Laboratory data

- FePSe3 (R-3, zigzag): magnetic order (lab-measured) antiferromagnetic
- Cr0.9994Al0.0006: magnetic order (lab-measured) antiferromagnetic